Laboratory data

By experiment, one obtains for Cr0.11Ti0.89O2 (film, anatase, as-grown insulating epitaxial film on LaAlO3(001), approximate, per Cr, in the basal plane, 298 K) a saturation moment per atom of 0.022 μB.
Measurements on Mn2Sb (tetragonal) yield a saturation moment per atom of 0.627 μB.
Measurements on Tb (extrapolated to 0 K, 0 K) yield a saturation moment per atom of 9.34 μB.
By experiment, one obtains for Gd (α, ferromagnetic moment near 0 K, easy axis, along 30° to c, 0 K) a saturation moment per atom of 7.63 μB.
By experiment, one obtains for CrAs (F-43m, film, zincblende, epitaxial on GaAs(001), field in plane, 300 K) a saturation moment per atom of 1.5 μB.
By experiment, one obtains for Na2Fe2F7 (spontaneous moment, extrapolated to 0 K) a saturation moment per atom of 0.0682 μB.
By experiment, one obtains for Mn1.63Ti1.37O4 (Fd-3m, spinel) a saturation moment per atom of 0.2 μB.
Measurements on EuRu4Sb12 (polycrystal, filled skutterudite, saturated above 1 T, 2.1 K) yield a saturation moment per atom of 0.365 μB.
Measurements on Sr2Fe0.95V0.05MoO6 (polycrystal, extrapolated to 1/H = 0; partial B-site antisite disorder, 5 K) yield a saturation moment per atom of 0.313 μB.
Measurements on MnGe (P213, B20, approximate; field-induced technical saturation above about 13 T, helimagnet, 5 K) yield a saturation moment per atom of 0.95 μB.
Measurements on Fe3O4 (Fd-3m, inverse spinel, saturation at absolute zero) yield a saturation moment per atom of 0.58 μB.
Measurements on YCo3NiB yield a saturation moment per atom of 0.283 μB.